Experiment gives Gd2O3 (5p, for Gd) a core-level binding energy of 21 eV.
Experiments find that Pr (4d, for Pr) has a core-level binding energy of 115.1 eV.
Experiments find that W (4s, for W) has a core-level binding energy of 595 eV.
Experiment gives As2O5 (3d, for As) a core-level binding energy of 46.4 eV.
Experiments find that Mg (1s, for Mg) has a core-level binding energy of 1303 eV.
Experiment gives MoS2 (film, 2p3/2, sputtered film, C 1s at 284.8 eV, for S, 298 K) a core-level binding energy of 162 eV.
Experiment gives BiFeO3 (film, 2p3/2, fitted Fe2+ component, for Fe, 298 K) a core-level binding energy of 709.99 eV.
Experiments find that Pb (4p1/2, for Pb) has a core-level binding energy of 761.9 eV.
Experiments find that ZnIn2S4 (layered, 4d3/2, relative to valence band maximum, for In, 298 K) has a core-level binding energy of 18.61 eV.
Experiment gives Cu3BiS3 (wittichenite, 4d5/2, before surface cleaning, for Bi) a core-level binding energy of 441.63 eV.
Experiments find that Os (4p1/2, for Os) has a core-level binding energy of 547 eV.
Experiment gives LiF (F 1s, in surface layer on cycled TiSnSb electrode, C 1s at 285.0 eV, for F) a core-level binding energy of 685 eV.
Experiments find that BaTi0.96Co0.04O3 (Pm-3m, ceramic, cubic, 3d, higher-energy peak of doublet, for Ba) has a core-level binding energy of 795.64 eV.
Experiments find that Al2O3 (2p, for Al) has a core-level binding energy of 75.4 eV.
Experiment gives Na3FeF6 (P21/c, powder, cryolite type, F 1s, doped with 18% Tb, for F) a core-level binding energy of 684.9 eV.
Experiment gives CoOOH (2p1/2, for Co) a core-level binding energy of 794.9 eV.
Experiments find that KI (4d5/2, relative to conduction band bottom, for I) has a core-level binding energy of 52.5 eV.
Experiment gives Ir (5p3/2, for Ir) a core-level binding energy of 51 eV.
Experiment gives Zn (3d, relative to Fermi edge, approximate, for Zn) a core-level binding energy of 10.1 eV.
Experiments find that Sc (2p3/2, for Sc) has a core-level binding energy of 398.3 eV.
Experiments find that Sn (3p1/2, for Sn) has a core-level binding energy of 756.6 eV.
Experiments find that Nd2O3 (4d5/2, for Nd) has a core-level binding energy of 120.8 eV.
Experiments find that LiNi0.65Co0.15Mn0.2O2 (R-3m, 2p3/2, Co3+, for Co) has a core-level binding energy of 780 eV.
Experiment gives PrH3 (3d5/2, for Pr) a core-level binding energy of 934.2 eV.